Reported measurements

According to lab measurements, W (isotropic average from single-crystal elastic constants, 297 K) has a bulk modulus of 310.4 GPa.
According to lab measurements, AlN (Fm-3m, rocksalt, high-pressure phase, from equation-of-state fit) has a bulk modulus of 295 GPa.
In the laboratory, Mg2SiO4 (Pnma, forsterite) shows a bulk modulus of 127.4 GPa.
In the laboratory, Os (polycrystal, pressure derivative fixed at 4, hydrostatic-equivalent angle 54.7 deg) shows a bulk modulus of 390 GPa.
According to lab measurements, CaO (adiabatic) has a bulk modulus of 112.5 GPa.
According to lab measurements, H2O (ice VII, extrapolated from 2.3-128 GPa data, 298 K) has a bulk modulus of 23.7 GPa.
In the laboratory, N2 (cubic δ, high-pressure phase, extrapolated to zero pressure) shows a bulk modulus of 2.69 GPa.
According to lab measurements, Ag0.9866Cd0.0134 (from (C11+2C12)/3) has a bulk modulus of 102.6 GPa.
In the laboratory, Ca3Al2(SiO4)3 (garnet, 298 K) shows a bulk modulus of 169 GPa.
In the laboratory, Co (hexagonal, adiabatic, from single-crystal elastic constants, Voigt average, 73 K) shows a bulk modulus of 194.4 GPa.
In the laboratory, RbBr (Fm-3m, rock salt, isothermal, from single-crystal constants, 295 K) shows a bulk modulus of 13.13 GPa.
In the laboratory, MgO (Fm-3m, periclase) shows a bulk modulus of 160.3 GPa.